Values from experiment

By experiment, one obtains for Dy (hexagonal, 298 K) a heat capacity of 28.1 J/(mol K). By experiment, one obtains for SiO2 (amorphous, 298.15 K) a heat capacity of 44 J/(mol K). Measurements on Ni (polycrystal, 99.9% pure, annealed, 273 to 373 K) yield a heat capacity of 27 J/(mol K). Measurements on CrCl2 (298.15 K) yield a heat capacity of 71.17 J/(mol K). Measurements on Cd (mean over 0-100 C, 273 to 373 K) yield a heat capacity of 26.21 J/(mol K). Measurements on ZrBr4 (from polynomial fit against temperature, 298 K) yield a heat capacity of 123.89 J/(mol K). Measurements on NaCl (rocksalt) yield a heat capacity of 50.84 J/(mol K). By experiment, one obtains for Ir (Fm-3m, fcc, 298 K) a heat capacity of 24.5 J/(mol K). By experiment, one obtains for ZrBr3 (P63/mcm, hexagonal, 298 K) a heat capacity of 99.5 J/(mol K). Measurements on As4O6 (cubic, 298 K) yield a heat capacity of 191.29 J/(mol K). By experiment, one obtains for ZnO (hexagonal) a heat capacity of 40.2 J/(mol K). Measurements on CoS (298.15 K) yield a heat capacity of 47.7 J/(mol K). Measurements on S (α-S, 298 K) yield a heat capacity of 22.7 J/(mol K). Measurements on Ta (273 to 373 K) yield a heat capacity of 25 J/(mol K). Measurements on MoOF4 (P21/c, 298 K) yield a heat capacity of 127 J/(mol K). By experiment, one obtains for Na2SO4 (293 K) a heat capacity of 127 J/(mol K).